C (powder, graphite, graphitized carbon black, isosteric heat, for trans-hept-3-ene) | experimental | heat of adsorption 11 kcal/mol
Re (initial heat, for CO) | experimental | heat of adsorption 62 kcal/mol
Ag ((110) face, dissociative adsorption, for O2) | experimental | heat of adsorption 42 kcal/mol
Rh (film, initial heat, evaporated metal film where possible, for H2) | experimental | heat of adsorption 26 kcal/mol
Ni (metal-hydrogen bond energy, per H atom relative to free H atoms, for H) | experimental | heat of adsorption 67 kcal/mol
Cr (initial heat, per mole H2, for H2) | experimental | heat of adsorption 45 kcal/mol
W ((100) face, desorption activation energy, most tightly bound state, for H2) | experimental | heat of adsorption 32 kcal/mol
Ta (film, initial heat, evaporated film, for H2) | experimental | heat of adsorption 45 kcal/mol
W ((110) face, bond energy per adsorbed atom, for N) | experimental | heat of adsorption 155 kcal/mol
C (graphite, graphitized carbon black, isosteric, zero-coverage limit, for C4H10, 341 to 433 K) | experimental | heat of adsorption 8.1 kcal/mol
C (powder, graphite, graphitized carbon black (Sterling MT), for n-C10H22) | experimental | heat of adsorption 17 kcal/mol
Fe (chemisorption, for H2) | experimental | heat of adsorption 32 kcal/mol
Ni ((111) face, for O) | experimental | heat of adsorption 115 kcal/mol
Pt (catalyst, initial differential heat, for H2, 273 to 293 K) | experimental | heat of adsorption 18 kcal/mol
Cu2O (initial heat, fast chemisorption, for C2H4) | experimental | heat of adsorption 20 kcal/mol
Ni (dilute layer, chemisorption, for O2) | experimental | heat of adsorption 115 kcal/mol
Pd ((111) face, initial heat of chemisorption, for CO) | experimental | heat of adsorption 34 kcal/mol
Pd ((110) face, initial, zero coverage, for CO) | experimental | heat of adsorption 40 kcal/mol
Pt ((111) face, for O) | experimental | heat of adsorption 85 kcal/mol
Ni (for C2H4) | experimental | heat of adsorption 13 kcal/mol
Fe ((111) face, for N2, 298 K) | experimental | heat of adsorption 50 kcal/mol
Au (film, initial heat, evaporated film, for C2H2) | experimental | heat of adsorption 21 kcal/mol
C (powder, graphite, graphitized carbon black Sterling FTG, isosteric, zero coverage, for C3H8) | experimental | heat of adsorption 5.9 kcal/mol
Rh ((110) face, M-H bond energy, relative to free H atoms, derived from H2 desorption energy, for H) | experimental | heat of adsorption 61 kcal/mol
Mn2O3 (chemisorption, low coverage, surface pre-oxidized in oxygen, for CO, 298 K) | experimental | heat of adsorption 62 kcal/mol
Fe (metal-hydrogen bond energy, per H atom relative to free H atoms, for H) | experimental | heat of adsorption 68 kcal/mol
Ir ((111) face, fcc, for NO) | experimental | heat of adsorption 20 kcal/mol
W (for Ar) | experimental | heat of adsorption 1.9 kcal/mol
Ir (Fm-3m, (111) face, fcc, for CO) | experimental | heat of adsorption 34 kcal/mol
W (initial heat, per mole of gas molecules, for N2) | experimental | heat of adsorption 95 kcal/mol
W (polycrystal, desorption activation energy, first order, for Au) | experimental | heat of adsorption 105 kcal/mol
CoO (initial heat, fast chemisorption, for CO) | experimental | heat of adsorption 20 kcal/mol